| Crystal | E_g (eV) |
|---|---|
| TlFeTe2 | 0.42 |
| elemental thallium | 0 |
| Tl3SbS3 | 1.8 |
| CdTl2Se4 | 0.84 |
| Tl4SiSe4 | 1.7 |
| Tl2Sn2S5 | 1.17 |